{"formula": "InGaCoO4 (R-3m, (1,1)-type)", "source": "experimental", "unit cell": "c = 25.93 Å"}
{"formula": "Lu (P63/mmc, hcp, along c)", "source": "experimental", "unit cell": "c = 5.55 Å"}
{"formula": "Cu2S (P63/mmc, hexagonal chalcocite)", "source": "experimental", "unit cell": "a = 3.96 Å, c = 6.72 Å"}
{"formula": "Ir0.37Nb0.63 (P42/mnm, D8b)", "source": "experimental", "unit cell": "a = 9.86 Å, c = 5.06 Å"}
{"formula": "CaZrO3 (ceramic, orthorhombic, 0.25 mol% SiO2 added)", "source": "experimental", "unit cell": "a = 5.59 Å, b = 5.76 Å, c = 8.02 Å"}
{"formula": "MgCr2O4 (Fd-3m, spinel, 298 K)", "source": "experimental", "unit cell": "a = 8.31 Å"}
{"formula": "Nb0.96Cr0.04", "source": "experimental", "unit cell": "a = 3.27 Å"}
{"formula": "La0.16Y0.2Ca0.526Sr0.114MnO3 (polycrystal, orthorhombic)", "source": "experimental", "unit cell": "a = 5.36 Å, b = 5.37 Å, c = 7.58 Å"}
{"formula": "NiTe (P63/mmc, NiAs type)", "source": "experimental", "unit cell": "a = 3.98 Å, c = 5.38 Å"}
{"formula": "LuH3 (hexagonal (hcp metal sublattice))", "source": "experimental", "unit cell": "a = 3.57 Å, c = 6.41 Å"}
{"formula": "Nb0.79Sn0.21 (Pm-3n, Cr3Si type, 79 at.% Nb, Nb-rich Nb3Sn phase)", "source": "experimental", "unit cell": "a = 5.28 Å"}
{"formula": "CdIn2Se4 (tetragonal chalcopyrite type, second modification, c = 2326 pm)", "source": "experimental", "unit cell": "a = 5.81 Å"}